Values from experiment

formula & method & static permittivity \\
\hline
Li2Ti0.85Al0.075Nb0.075O3 (ceramic, rock salt superstructure, at microwave frequency) & experiment & 21 \\